Reported measurements

Task: give the experimental result for Li1.78FeS2 (iron site 2, 36% intensity, for Fe).
Answer: quadrupole splitting 1.39 mm/s

Q: What quadrupole splitting has been measured for Li2FeS2 (iron site 2, 23% intensity, for Fe)?
A: 1.61 mm/s.

Q: What quadrupole splitting has been measured for BaFe11MnO19 (powder, hexaferrite, 4f1 site, magnetic sextet, for Fe, 300 K)?
A: 0.18 mm/s.

Q: What quadrupole splitting has been measured for Na2SnS3 (beta, for Sn, 77 K)?
A: 1.13 mm/s.

Task: give the experimental result for Li3.74Ti2.83Fe0.13O7 (Pnma, ramsdellite, octahedral Fe(II), 66% subspectrum; electrochemically lithiated, for Fe).
Answer: quadrupole splitting 2.59 mm/s

Q: What quadrupole splitting has been measured for Ag5Fe3F14 (for Fe, 80 K)?
A: 0.857 mm/s.

Q: What quadrupole splitting has been measured for FeTiO3 (R-3, ilmenite, ilmenite component in lunar rock, for Fe, 77 K)?
A: 1.07 mm/s.

Task: give the experimental result for RbFeBr3 (for Fe, 70 K).
Answer: quadrupole splitting 1.58 mm/s